Values from experiment

Q: What magnetic anisotropy constant has been measured for Ti0.051Fe2.913O4 (K1, 200 K)?
A: -0.0081 MJ/m³.

Q: What magnetic anisotropy constant has been measured for PbFe12O19 (uniaxial constant)?
A: 0.22 MJ/m³.

Q: What magnetic anisotropy constant has been measured for Fe2P (hexagonal, 4.2 K)?
A: 2.3 MJ/m³.

Q: What magnetic anisotropy constant has been measured for Er3Fe5O12 (K1, 298 K)?
A: -0.0008 MJ/m³.